Reported measurements

As measured, Ba(In0.5Sb0.5)O3 ((NH4)3FeF6 type ordered perovskite) is found to have a unit cell of a = 8.269 Å.
CoAsS (cobaltite, cubic NiSbS type) was studied experimentally, and its unit cell equals a = 5.6 Å.
As measured, NiFe1.5Cr0.5O4 (polycrystal, spinel, 298 K) is found to have a unit cell of a = 8.316 Å.
As measured, ReO2 (β, orthorhombic) is found to have a unit cell of a = 4.809 Å, b = 5.643 Å, c = 4.601 Å.
Sr(H2O)6Br2 (P321) was studied experimentally, and its unit cell equals a = 8.21 Å, c = 4.15 Å.
KrF2 (solid) was studied experimentally, and its unit cell equals a = 6.533 Å, c = 5.831 Å.
Sr3Te(Zn2Ge)Ge2O14 (trigonal) was studied experimentally, and its unit cell equals a = 8.322 Å, c = 5.055 Å.
As measured, PbRuO3 (orthorhombic perovskite) is found to have a unit cell of a = 5.562 Å, b = 5.61 Å, c = 7.862 Å.
CdEr2S4 (Fd-3m, spinel) was studied experimentally, and its unit cell equals a = 11.135 Å.
As measured, TiU2 (P6/mmm, C32) is found to have a unit cell of a = 4.82 Å, c = 2.84 Å.
CsLaSiS4 (orthorhombic) was studied experimentally, and its unit cell equals a = 17.861 Å, b = 6.718 Å, c = 6.478 Å.
CuPb6Te4O18(OH)2 (housleyite, monoclinic) was studied experimentally, and its unit cell equals a = 7.855 Å, b = 10.484 Å, c = 11.043 Å.
CeCuAs2 (P4/nmm, ZrCuSi2 type) was studied experimentally, and its unit cell equals a = 4.045 Å, c = 10.111 Å.
As measured, As (orthorhombic, black phosphorus type) is found to have a unit cell of c = 4.45 Å.
As measured, MgSO4(H2O)5 (pentahydrite) is found to have a unit cell of a = 6.314 Å, b = 10.565 Å, c = 6.03 Å.
Mn5Ga7 (powder, orthorhombic decagonal approximant) was studied experimentally, and its unit cell equals a = 45.47 Å, b = 12.56 Å, c = 14.82 Å.
Lu2Fe14B (P42/mnm, 298 K) was studied experimentally, and its unit cell equals a = 8.71 Å.
As measured, Cs2GeTe4 (orthorhombic) is found to have a unit cell of a = 12.602 Å, b = 11.501 Å, c = 7.694 Å.
As measured, Zr0.1Ce0.9O2 (cubic, hydrothermally treated at 1400 C) is found to have a unit cell of a = 5.384 Å.
UHg4 (body-centred cubic, subcell, superstructure lines seen) was studied experimentally, and its unit cell equals a = 3.63 Å.
KCoF3 (Pm-3m, cubic perovskite type (E21)) was studied experimentally, and its unit cell equals a = 4.08 Å.
As measured, Na8Mn2(Ge2Se6)2 (monoclinic, 220 K) is found to have a unit cell of a = 7.727 Å, b = 11.943 Å, c = 7.085 Å.
Cs2NaYCl6 (Fm-3m, elpasolite (cubic K2NaAlF6 type)) was studied experimentally, and its unit cell equals a = 10.732 Å.
UCo2 (Fd-3m, C15) was studied experimentally, and its unit cell equals a = 6.978 Å.
As measured, La2O3 (P321, trigonal) is found to have a unit cell of a = 3.937 Å, c = 6.13 Å.
Ni5As2 (hexagonal) was studied experimentally, and its unit cell equals a = 6.815 Å, c = 12.506 Å.
Fe2P (P-62m, C22) was studied experimentally, and its unit cell equals a = 5.864 Å, c = 3.46 Å.
As measured, Fe0.92O (Fm-3m, powder, NaCl-type cubic (B1)) is found to have a unit cell of a = 4.296 Å.
As measured, La5S7 (I41/acd, tetragonal) is found to have a unit cell of a = 15.61 Å, c = 20.58 Å.
As measured, K3AgSn3Se8 (tetragonal) is found to have a unit cell of a = 8.096 Å, c = 13.384 Å.
Al0.74Ga0.26Sb (single phase, zone cast ingot) was studied experimentally, and its unit cell equals a = 6.124 Å.
PrP5O14 (monoclinic I) was studied experimentally, and its unit cell equals c = 13.08 Å.